Laboratory data

## Fe0.612Ni0.388 (273 K)
Experimental results
resistivity: 53.8 μΩ cm

## Au0.88Al0.12 (disordered, quenched from 450 C)
Experimental results
resistivity: 20.3 μΩ cm

## Co (99.95% Co, 298 K)
Experimental results
resistivity: 6.3 μΩ cm

## Au0.6Pt0.4 (293 K)
Experimental results
resistivity: 42 μΩ cm

## Nd (polycrystal, 298 K)
Experimental results
resistivity: 65 μΩ cm

## CuCr2Se4 (Fd-3m, polycrystal, spinel, hot-pressed, >90% dense, 298 K)
Experimental results
resistivity: 280 μΩ cm

## Ho (polycrystal, 78.2 K)
Experimental results
resistivity: 34 μΩ cm

## Cu (defect contribution subtracted, 298 K)
Experimental results
resistivity: 1.7 μΩ cm